Laboratory data

## HfO2 (P21/c, film, at 630 nm, monoclinic, sputtered 180 min, 780 nm thick)
Experimental results
refractive index: 1.9

## MgO (approximate, infrared)
Experimental results
refractive index: 1.7

## Si (at 400 nm, 300 K)
Experimental results
refractive index: 6

## MgKH(CO3)2(H2O)4 (at 589 nm, triclinic, middle principal value)
Experimental results
refractive index: 1.5